Experimental results

Zn (P63/mmc, hcp, 293 K) by measurement -> density 7100 kg/m³
Al2O3 by measurement -> density 3901 kg/m³
NH4VO3 by measurement -> density 2304 kg/m³
PbS (cubic, 299 K) by measurement -> density 7500 kg/m³
LiClO4 by measurement -> density 2420 kg/m³
Ge (P43212, γ, tP12, metastable, decompressed from high pressure) by measurement -> density 5880 kg/m³
Be (polycrystal, 800 K) by measurement -> density 1812 kg/m³
SiO2 (amorphous) by measurement -> density 2194 kg/m³
Al2O3 (corundum) by measurement -> density 3986 kg/m³
CO2 (solid, solid at equilibrium with its vapour, 194.25 K) by measurement -> density 1564 kg/m³
CoI2(H2O)6 (298 K) by measurement -> density 2900 kg/m³
Ta (at STP) by measurement -> density 16600 kg/m³
H2 (solid, solid at low temperature) by measurement -> density 89 kg/m³
Al2O3 (trigonal) by measurement -> density 3986 kg/m³
Pt0.552Rh0.448 (annealed, composition converted from wt%, 273.15 K) by measurement -> density 17620 kg/m³
Cu0.706Zn0.294 (70 wt% Cu, 30 wt% Zn brass, 293 K) by measurement -> density 8522 kg/m³
As2O3 (cubic (arsenolite)) by measurement -> density 3890 kg/m³
Si (rounded, for growth from melt) by measurement -> density 2300 kg/m³
Cu (oxygen-free wrought copper) by measurement -> density 8941.5 kg/m³
Pm (α, dhcp, 298 K) by measurement -> density 7220 kg/m³
Be(OH)2 (P212121, behoite, β, 298 K) by measurement -> density 1924 kg/m³
H2O (ice, solid (ice)) by measurement -> density 917 kg/m³
Cu (approximate, 293 K) by measurement -> density 8900 kg/m³
Ta (1400 K) by measurement -> density 16060 kg/m³